Experimental results

formula, source, heat capacity [J/(mol K)]
SnTe (298.15 K), experimental, 51.5
InAs (298 K), experimental, 48.4